{"formula": "Sb (R-3m, α-As type, 298 K)", "source": "measured", "standard entropy [J/(mol K)]": 45.522}